Reported measurements

As measured, Fe3(AsO4)2(OH)3(H2O)5 (at 589 nm, pharmacosiderite) is found to have a refractive index of 1.7. MnCl2(H2O)2 (at 589 nm, greatest principal value, 298 K) was studied experimentally, and its refractive index equals 1.7. MgSiO3 (at 589 nm, clinoenstatite, middle principal value) was studied experimentally, and its refractive index equals 1.7. K0.36(NH4)0.64Al(SO4)2(H2O)12 (at 718 nm, alum, relative to air, 287 to 290 K) was studied experimentally, and its refractive index equals 1.5. As measured, Zn(AlO2)2 (at 589 nm) is found to have a refractive index of 1.8. SnO2 (at 671 nm, cassiterite, synthetic crystal, in the basal plane) was studied experimentally, and its refractive index equals 2. TiO2 (Pbca, brookite) was studied experimentally, and its refractive index equals 2.7. Ca0.02Mg0.22Zn0.76CO3 (at 589 nm, smithsonite, in the basal plane) was studied experimentally, and its refractive index equals 1.8. As measured, CdF2 (Fm-3m, at 589 nm, fluorite) is found to have a refractive index of 1.6. Sr2Nb2O7 (at 589 nm, least principal value) was studied experimentally, and its refractive index equals 2.1. CsH2AsO4 (at 694 nm, in the basal plane, 293 K) was studied experimentally, and its refractive index equals 1.6. Zn3(PO4)2(H2O)4 (hopeite) was studied experimentally, and its refractive index equals 1.6. As measured, NH4LiSO4 (at 589 nm, middle principal value) is found to have a refractive index of 1.4. CaZnF4 (at 589 nm, least principal value) was studied experimentally, and its refractive index equals 1.5. As measured, InAs (F-43m, at 3444 nm, zincblende) is found to have a refractive index of 3.5. As measured, ZnSe (at 3000 nm) is found to have a refractive index of 2.4.